Experimental results

formula	reflectance (lab-measured) [%]
Pd3HgTe3 (at 470 nm, temagamite, R2)	52.8
Pb2Mn2Si2O9 (Pbcn, at 580 nm, kentrolite, R1, minimum reflectance direction)	12.8